According to lab measurements, KHSO4 (γ, 292 to 324 K) has a heat capacity of 33.2 cal/(mol K).

According to lab measurements, Ir (fcc, 298 K) has a heat capacity of 6 cal/(mol K).